Experimental results

compound	Young's modulus (measured) [GPa]
MoBe12 (polycrystal, pressed, 97.7% dense, 1643 K)	83